Reported measurements

| composition | static permittivity, measured |
|---|---|
| Bi3TiNbO9 (combustion-synthesised material) | 70 |
| SrTiO3 (ceramic, at 2 GHz) | 270 |
| Dy2O3 (bixbyite, approximate value) | 11 |
| SiO2 (amorphous, film, plasma-deposited at 400 C, N2O to SiH4 ratio about 8:1) | 3.8 |
| K3Li2Nb5O15 (tetragonal, small-signal, along a, 298 K) | 309 |
| SrTiO3 (298 K) | 233 |
| Si (diamond) | 12 |
| BaTiO3 (tetragonal, approximate, low field, along a, 298 K) | 4000 |
| Ba0.7Sr0.3ZrO3 (ceramic, at 1.6 kHz, 293 K) | 39 |
| La0.21Na0.21Ca0.58Ti0.42Fe0.29Nb0.29O3 (ceramic, microwave frequency) | 59 |
| Gd2O3 (at 0.5 to 1.5 MHz, 293 K) | 11.4 |
| SnO2 (P42/mnm, rutile, in the basal plane) | 14.2 |
| Na2CO3(H2O)10 (at 1.6 MHz) | 5.3 |
| YAlO3 (orthorhombic, microwave frequencies) | 16 |
| Bi12SiO20 (sillenite, unclamped) | 64 |
| Sr0.92Gd0.053Bi4Ti4O15 (ceramic, at 1 kHz) | 145 |